Measured properties

By experiment, one obtains for CdHo2S4 (Fd-3m, spinel) a unit cell of a = 11.17 Å.

Measurements on SmBa2Cu3O6 (tetragonal, after reduction and catalytic use, oxygen content estimated from cell) yield a unit cell of a = 3.884 Å, c = 11.829 Å.

Measurements on Ba(Pr0.5Pa0.5)O3 (perovskite, (NH4)3FeF6 structure) yield a unit cell of a = 8.862 Å.

By experiment, one obtains for EuNiSi2 (CeNiSi2 type) a unit cell of a = 4.137 Å, b = 16.562 Å, c = 4.002 Å.

By experiment, one obtains for Ni2In a unit cell of a = 4.189 Å, c = 5.123 Å.

Measurements on NaNb3O8 (powder, orthorhombic) yield a unit cell of a = 12.344 Å, b = 37.121 Å.

By experiment, one obtains for Na2Ti2O3(Si2O6) (lorenzenite) a unit cell of a = 8.713 Å, b = 5.233 Å, c = 14.487 Å.

By experiment, one obtains for KSmGeSe4 (monoclinic) a unit cell of a = 6.774 Å, b = 6.994 Å, c = 8.96 Å.

By experiment, one obtains for Ca8Al16Si24O80(H2O)24 (scolecite) a unit cell of a = 18.52 Å, b = 18.99 Å, c = 6.55 Å.

Measurements on NaNbO3 (phase IV, pseudocubic monoclinic subcell; full cell is 2 times this, 298 K) yield a unit cell of a = 3.915 Å, c = 3.915 Å.

Measurements on RbO2 (I4/mmm, CaC2 type) yield a unit cell of c = 7.04 Å.

Measurements on Mn (Fm-3m, γ, fcc, phase stable above 1079 C) yield a unit cell of a = 3.86 Å.

By experiment, one obtains for Sn4SI6 (monoclinic) a unit cell of a = 14.129 Å, b = 4.425 Å, c = 25.148 Å.

Measurements on CuCr2Se4 (Fd-3m, spinel) yield a unit cell of a = 10.365 Å.

Measurements on La1.9Sr0.1CuO4 (oxygen-deficient) yield a unit cell of a = 5.365 Å, b = 5.353 Å, c = 13.211 Å.

Measurements on AgSbO3 (Fd-3m) yield a unit cell of a = 10.25 Å.